- SiO2 (β-quartz, Hill average from single-crystal constants, 1000 K): Poisson's ratio (measured) 0.251
- C (Fd-3m, film, diamond, nanocrystalline film, softened by grain boundaries): Poisson's ratio (measured) 0.034
- Au (293 K): Poisson's ratio (measured) 0.41
- Ge (296 K): Poisson's ratio (measured) 0.26
- Ba: Poisson's ratio (measured) 0.28
- H2O (P63/mmc, ice, isotropic aggregate average from single-crystal elastic constants, 270 K): Poisson's ratio (measured) 0.326
- Al (extrapolated to 0 K, 0 K): Poisson's ratio (measured) 0.332
- Al2O3 (R-3c, ceramic, α, ~99% pure): Poisson's ratio (measured) 0.27
- Fe (α, 293 K): Poisson's ratio (measured) 0.28
- Si: Poisson's ratio (measured) 0.2782
- SiO2 (α-quartz): Poisson's ratio (measured) 0.077
- ZrO2 (ceramic, dense, CaO-stabilised, 298 K): Poisson's ratio (measured) 0.31
- Zn (polycrystal): Poisson's ratio (measured) 0.26
- Pd80Si20 (amorphous): Poisson's ratio (measured) 0.4
- Ti2O3 (R-3c, α-Al2O3 type, Hill average of single-crystal constants, 296 K): Poisson's ratio (measured) 0.302
- Pt (annealed, 298 K): Poisson's ratio (measured) 0.396
- Zn (isotropic solid, 293 K): Poisson's ratio (measured) 0.25
- Co2SiO4 (olivine, Hill average of single-crystal constants, 298 K): Poisson's ratio (measured) 0.316
- CaO (Fm-3m, rock salt, Hill average of single-crystal constants, 298 K): Poisson's ratio (measured) 0.218
- Ce0.9Fe3.5Co0.5Sb12 (polycrystal): Poisson's ratio (measured) 0.23
- Si (stress along [010], transverse strain along [001], along [010], 300 K): Poisson's ratio (measured) 0.279
- CsCdF3 (Pm-3m, perovskite (cubic), Hill average from single-crystal constants, 298 K): Poisson's ratio (measured) 0.307
- Mg: Poisson's ratio (measured) 0.3
- Pd: Poisson's ratio (measured) 0.375